Measured properties

formula	refractive index (measured)
BaCO3 (Pnma, at 589 nm, witherite, greatest principal value)	1.68